{"formula": "In0.44Sn0.03O0.53 (amorphous, film, at 1120 nm, 200 nm film, UV-assisted PLD)", "source": "experimental", "refractive index": 1.5}
{"formula": "CdTe (infrared)", "source": "experimental", "refractive index": 2.6}